Measured properties

formula & method & refractive index \\
\hline
SiO2 (infrared) & experiment & 1.4 \\
ZnS (at 12000 nm) & experiment & 2.2 \\
Al2O3 (at 589.3 nm, sapphire, along c, 293 K) & experiment & 1.8 \\
KNbO3 (at 1064 nm, principal axis y = a, middle principal value) & experiment & 2.2 \\
Pb3Mn(AsO3)2(AsO2(OH)) (at 589 nm, trigonite, middle principal value) & experiment & 2.1 \\
LiF (at 400 nm, read from a plotted curve) & experiment & 1.4 \\
LuF3 (at 589 nm, greatest principal value) & experiment & 1.6 \\
Se (amorphous, at 257.3 nm, glassy) & experiment & 1.7 \\
Ba(ClO4)2(H2O)3 (P63/m, at 589 nm, in the basal plane) & experiment & 1.5 \\
NaH2PO4(H2O)2 (at 535 nm, least principal value) & experiment & 1.4 \\
La2O3 (film, sputtered film, visible range) & experiment & 1.8 \\
P2O5 (at 589 nm, orthorhombic, metastable phase, greatest principal value) & experiment & 1.6 \\